Reported measurements

KAlSiO4 (P63, kaliophilite) by measurement -> unit cell a = 27.011 Å, c = 8.557 Å
K2Mg(CO3)2(H2O)4 (baylissite) by measurement -> unit cell a = 12.37 Å, b = 6.24 Å, c = 6.86 Å
Pb3In6.67S13 (monoclinic) by measurement -> unit cell c = 3.864 Å
InP (F-43m, zincblende, undoped or low-doped, 300 K) by measurement -> unit cell a = 5.869 Å
Fe0.980S (pyrrhotite, defect niccolite) by measurement -> unit cell a = 3.446 Å, c = 5.848 Å
Na2NiTiO4 (R-3m, NaFeO2 type) by measurement -> unit cell a = 3 Å, c = 16.05 Å
La0.9Ca0.1MnO3 (powder, orthorhombic perovskite) by measurement -> unit cell a = 5.508 Å, b = 7.747 Å, c = 5.484 Å
LaGaO3 (perovskite (E2_1), indexed as cubic perovskite type) by measurement -> unit cell a = 3.9 Å
Eu2SnS4 (orthorhombic, smaller cell) by measurement -> unit cell a = 11.187 Å, b = 8.768 Å, c = 7.538 Å
FePt (P4/mmm, L1_0) by measurement -> unit cell c = 3.73 Å
La1.8Ca0.2CuO4 (tetragonal, nominal O4, 298 K) by measurement -> unit cell a = 3.79 Å, c = 13.159 Å
MgCO3 (R-3c, magnesite, synthetic) by measurement -> unit cell a = 4.633 Å, c = 15.016 Å